compound	Young's modulus (experimental) [GPa]
Na (Im-3m, bcc, 298 K)	6.8
BN (monolayer, h-BN, 2D material, in the basal plane)	870
Ge	138
Si (film, heavily boron-doped p+ membrane)	130